Experimental results

composition, source, formation enthalpy [kcal/mol]
"UO3 (γ, orthorhombic)", experimental, -292.6
"MnS2 (Pa-3, pyrite, 298 K)", experimental, -48.7
ICN (298 K), experimental, 38.3
Cr2O3(H2O) (298 K), experimental, -360
"LaTl3 (Pm-3m, AuCu3 type, 298 K)", experimental, -43.27
TaBr5 (298 K), experimental, -143
K3Cr2Cl9, experimental, -568
WO2Br2 (298 K), experimental, -179.7
FePO4 (298 K), experimental, -299.6
ZnBr2(H2O)2 (298 K), experimental, -220.9
"CaTiSiO5 (sphene, 298 K)", experimental, -621.95
ThSi2 (298 K), experimental, -42
UO2 (298 K), experimental, -270
Ni(OH)3 (298 K), experimental, -163.2
"NaAlSi3O8 (analbite, 298 K)", experimental, -937.2
NbC (cubic), experimental, -33.6